{"formula": "S (atomization enthalpy at 298 K, 298 K)", "source": "lab-measured", "cohesive energy [kJ/mol]": 279}
{"formula": "Ba (Im-3m, bcc)", "source": "lab-measured", "cohesive energy [kJ/mol]": 179.2}
{"formula": "Sm (enthalpy of atomization at room temperature, 298 K)", "source": "lab-measured", "cohesive energy [kJ/mol]": 207}
{"formula": "Cs (Im-3m, bcc, standard enthalpy of atomization at 298 K, 298 K)", "source": "lab-measured", "cohesive energy [kJ/mol]": 76}